Reported measurements

Task: give the experimental result for CeO1.8 ((111) face, solid metal particles, ultrahigh vacuum, with Ag).
Answer: work of adhesion 2.5 J/m²

Q: What work of adhesion has been measured for TiB2 (liquid metal, with Ni)?
A: 2.22 J/m².

Task: give the experimental result for C (graphite, liquid metal, with Ga, 1273 K).
Answer: work of adhesion 0.16 J/m²

Task: give the experimental result for C (graphite, liquid alloy, with Cu0.994Cr0.006, 1423 K).
Answer: work of adhesion 1.38 J/m²

Task: give the experimental result for SiC (ceramic, liquid metal, reaction-bonded SiC, with Pb, 603 K).
Answer: work of adhesion 0.025 J/m²

Task: give the experimental result for C (diamond, liquid alloy, with Au0.95Ta0.05, 1423 K).
Answer: work of adhesion 2.2 J/m²

Task: give the experimental result for C (graphite, liquid alloy, with Cu0.76Mn0.24, 1473 K).
Answer: work of adhesion 1.78 J/m²

Q: What work of adhesion has been measured for C (monolayer, graphene, Cu-coated tip on monolayer graphene, Maugis-Dugdale analysis, with Cu)?
A: 0.75 J/m².

Task: give the experimental result for C (graphite, liquid metal, with Ge, 1373 K).
Answer: work of adhesion 0.1 J/m²

Task: give the experimental result for C ((111) face, diamond, liquid metal, face roughness Ra 0.051 um, with Cu, 1373 K).
Answer: work of adhesion 0.098 J/m²

Q: What work of adhesion has been measured for ThO2 (solid metal, with Ni, 1473 K)?
A: 1.1 J/m².

Task: give the experimental result for C ((100) face, diamond, liquid metal, face roughness Ra 0.010 um, with Cu, 1373 K).
Answer: work of adhesion 0.216 J/m²

Q: What work of adhesion has been measured for SiC (liquid metal, with Al, 1373 K)?
A: 1.45 J/m².

Q: What work of adhesion has been measured for C (graphite, liquid metal, with Bi, 1273 K)?
A: 0.095 J/m².

Q: What work of adhesion has been measured for MgO (liquid metal, with Cu, 1423 K)?
A: 0.41 J/m².

Q: What work of adhesion has been measured for Al2O3 (liquid metal, with Cu)?
A: 0.49 J/m².

Task: give the experimental result for Al2O3 (liquid metal, high vacuum or neutral gas, with Pb, 1173 K).
Answer: work of adhesion 0.215 J/m²

Q: What work of adhesion has been measured for Al2O3 (R-3c, (0001) face, α, liquid metal, in vacuum, with Au)?
A: 0.77 J/m².

Q: What work of adhesion has been measured for SiC (ceramic, liquid metal with 33.3 at% Si, reaction-bonded SiC, with Ni, 1773 K)?
A: 2.033 J/m².

Task: give the experimental result for Al2O3 (R-3c, (0001) face, α, liquid metal, in vacuum, with Sn).
Answer: work of adhesion 0.302 J/m²

Task: give the experimental result for Al2O3 (liquid metal, at metal's melting point, with Al).
Answer: work of adhesion 0.95 J/m²

Q: What work of adhesion has been measured for Al2O3 (R-3c, α, solid metal, hydrogen atmosphere, high temperature, with Cu)?
A: 0.475 J/m².

Q: What work of adhesion has been measured for Al2O3 (polycrystal, liquid metal, with Fe)?
A: 0.603 J/m².

Q: What work of adhesion has been measured for BN (hexagonal, liquid metal, with In, 1273 K)?
A: 0.115 J/m².

Task: give the experimental result for SiO2 (liquid metal, in high vacuum, with Ga, 1323 K).
Answer: work of adhesion 0.333 J/m²

Task: give the experimental result for SiC (ceramic, liquid metal, hot-pressed SiC, with Ge, 1573 K).
Answer: work of adhesion 0.026 J/m²

Q: What work of adhesion has been measured for C (Fd-3m, diamond, liquid metal, with Cu, 1423 K)?
A: 0.235 J/m².

Task: give the experimental result for TiO2 ((110) face, solid metal particles, ultrahigh vacuum, with Au).
Answer: work of adhesion 0.54 J/m²

Task: give the experimental result for ZrO2 (liquid metal, with Ag).
Answer: work of adhesion 0.43 J/m²

Q: What work of adhesion has been measured for MgO ((100) face, 6.6 nm Ag particles, with Ag, 300 K)?
A: 0.3 J/m².

Q: What work of adhesion has been measured for C ((111) face, diamond, liquid metal, face roughness Ra 0.051 um, with Ge, 1373 K)?
A: 0.054 J/m².

Q: What work of adhesion has been measured for ZrO2 (liquid metal, with Ni)?
A: 1.16 J/m².